Experimental results

- Mn0.87Pd0.13 (approximate): Néel temperature (measured) 395 K